Laboratory data

Measurements on Al (limit as T approaches 0 K) yield a Debye temperature of 428 K.

Measurements on KI (Fm-3m, rock salt, elastic) yield a Debye temperature of 125 K.